Measured properties

| composition | unit cell, experimental |
|---|---|
| HAl(UO2)4(AsO4)4(H2O)40 (P42/n, arsenuranospathite) | a = 7.16 Å, c = 30.37 Å |
| BaSi2 (orthorhombic, BaSi2 type, 300 K) | a = 8.942 Å, b = 6.733 Å, c = 11.555 Å |
| Cu0.903Zn0.097 (polycrystal, after ECAP, 2 passes, severely deformed) | a = 3.637 Å |
| YNi2Ge2 (CeAl2Ga2 type) | a = 4.043 Å, c = 9.763 Å |
| Rh (Fm-3m, fcc, 298 K) | a = 3.804 Å |
| LiNi6Ge6 (P6/mmm) | a = 8.734 Å, c = 7.797 Å |
| NiSi2 (cubic) | a = 5.41 Å |
| PbO2 (P42/mnm, rutile) | a = 4.958 Å, c = 3.388 Å |
| TmRu2Ge2 (I4/mmm, CeAl2Ga2 type) | a = 4.202 Å, c = 9.797 Å |
| CeFe2Co2Sb12 (Im-3, polycrystal, 6.5e+20 carriers per cm³, filled skutterudite, nominal Ce content, 298 K) | a = 9.091 Å |
| Na2CO3(H2O)10 (soda (natron)) | a = 12.76 Å, b = 9.01 Å, c = 13.47 Å |
| LiBH4(NH3) (powder) | b = 4.463 Å, c = 14.342 Å |